formula, source, refractive index
"Ca2(UO2)3(PO4)2(OH)4(H2O)4 (at 589 nm, phurcalite, middle principal value)", experimental, 1.73
"Ca(N3)2(N2H4)2 (at 589 nm, orthorhombic, greatest principal value)", experimental, 1.7
Zn (at 589 nm), experimental, 1.93
CaF2 (at 430 nm), experimental, 1.44
"Na2Si2O5 (at 589 nm, α, high-temperature orthorhombic, least principal value)", experimental, 1.497
"LiB3O5 (at 532 nm, least principal value, 293 K)", experimental, 1.578
"Zn5AgInS7 (at 532 nm, along c, 298 K)", experimental, 2.5
"TiO2 (I41/amd, film, at 266 nm, anatase, reactive sputter deposited, 298 K)", experimental, 2.5
"BaCe(CO3)2F (at 589 nm, in the basal plane)", experimental, 1.765
KCl (at 202.6 nm), experimental, 1.7077
"LaF3 (at 632.8 nm, in the basal plane, 300 K)", experimental, 1.601
"Ba2NaNb5O15 (at 457.9 nm, middle principal value, 293 K)", experimental, 2.427